Reported measurements

Researchers measured Hg (rhombohedral) and found that its melting point is -39 °C.
When Ca7(PO4)2(SiO4)2 (nagelschmidtite) is measured, the melting point is 1760 °C.
Researchers measured Ag8GeS6 and found that its melting point is 955 °C.
Researchers measured La3Ga5GeO14 and found that its melting point is 1470 °C.
When In (face-centred tetragonal) is measured, the melting point is 156.61 °C.
Researchers measured ZrN (Fm-3m, NaCl type) and found that its melting point is 2980 °C.
When MgBr2(H2O)6 (congruent melting of hydrate) is measured, the melting point is 172.4 °C.
When MoO3 is measured, the melting point is 820 °C.
When CaCl2 is measured, the melting point is 778 °C.
When NOCl (solid) is measured, the melting point is -60.8 °C.
Researchers measured Mo2C (hexagonal) and found that its melting point is 2600 °C.
When Ti0.9Os0.1 (Im-3m, bcc (β), congruent minimum, composition approximate) is measured, the melting point is 1612 °C.
When Na3AlF6 is measured, the melting point is 1010 °C.
Researchers measured CsHF2 and found that its melting point is 160 °C.
When Sr(NO3)2 (approximate, melts with decomposition) is measured, the melting point is 600 °C.
When PaBr5 is measured, the melting point is 310 °C.
Researchers measured Al (typical conductor material) and found that its melting point is 658 °C.
Researchers measured NaOH and found that its melting point is 315 °C.
When Ca4Al2Fe2O10 (incongruent) is measured, the melting point is 1415 °C.
When Mg4Al10Si2O23 (sapphirine) is measured, the melting point is 1475 °C.
Researchers measured CoB (Pnma, B27) and found that its melting point is 1460 °C.
Researchers measured AgInS2 (I-42d, chalcopyrite) and found that its melting point is 874 °C.
Researchers measured K3ErCl6 and found that its melting point is 780 °C.
Researchers measured V and found that its melting point is 1891 °C.